Values from experiment

Mg(NO3)2(H2O)6 (monoclinic) | experimental | unit cell a = 6.194 Å, b = 12.71 Å, c = 6.6 Å
Ca14MgSb10.95Sn0.05 (powder, nominal composition) | experimental | unit cell a = 16.72 Å, c = 22.6 Å
Ca3SiO5 (alite M) | experimental | unit cell a = 12.235 Å, b = 7.073 Å, c = 9.298 Å
EuSe | experimental | unit cell a = 6.195 Å
WO3 (δ (triclinic), phase stable -40 to 17 C) | experimental | unit cell a = 7.31 Å, b = 7.524 Å, c = 7.685 Å
Nb (bcc, 293 K) | experimental | unit cell a = 3.3 Å
TmCrO3 (orthorhombically distorted perovskite) | experimental | unit cell a = 5.206 Å, b = 5.504 Å, c = 7.497 Å
MoO3 (hexagonal) | experimental | unit cell a = 10.531 Å, c = 14.876 Å
Tl (Im-3m, β, high-temperature phase, stable above 503 K) | experimental | unit cell a = 3.882 Å
Nd0.03Gd0.97Al3(BO3)4 | experimental | unit cell a = 9.342 Å, c = 7.307 Å
NaMgH3 | experimental | unit cell a = 5.463 Å, b = 7.703 Å, c = 5.411 Å
LuFe2 (Fd-3m, MgCu2 type) | experimental | unit cell a = 7.217 Å